Measured properties

Q: What zone-centre TO phonon has been measured for AlAs (F-43m, zincblende)?
A: 45 meV.

Q: What zone-centre TO phonon has been measured for Ge (zone-centre optical phonon, LO and TO degenerate)?
A: 37 meV.